Experiment gives HfP2O7 (Pa-3, K6_1) a unit cell of a = 8.18 Å.